Reported measurements

- Zn (polycrystal, hot-rolled, across grain, 298 K): linear thermal expansion coefficient (experimental) 23 10⁻⁶/K
- LaCo0.9Mg0.1O3 (in air, oxygen-deficient (O3-delta), 1073 to 1273 K): linear thermal expansion coefficient (experimental) 20 10⁻⁶/K
- LiYF4 (Nd-doped, 1%, along a): linear thermal expansion coefficient (experimental) 13 10⁻⁶/K
- AlSb (negative minimum of expansion, 38 K): linear thermal expansion coefficient (experimental) -1 10⁻⁶/K
- AlN (ceramic): linear thermal expansion coefficient (experimental) 5.4 10⁻⁶/K
- H2O (ice, temperature not stated for ice): linear thermal expansion coefficient (experimental) 51 10⁻⁶/K
- SiO2 (α-quartz, along c, 273 to 840 K): linear thermal expansion coefficient (experimental) 14 10⁻⁶/K
- InAs (F-43m, zincblende): linear thermal expansion coefficient (experimental) 5.3 10⁻⁶/K